Measured properties

| composition | magnetic order, measured |
|---|---|
| Ni2MnGa0.7Fe0.3 (martensite) | ferromagnetic |
| La0.88Ca0.12MnO3 | ferromagnetic |
| Fe2O3 (R-3c, hematite, weak parasitic ferromagnetism from spin canting above Morin transition) | antiferromagnetic |
| Pd2ErSn (Fm-3m, Heusler, coexists with superconductivity) | antiferromagnetic |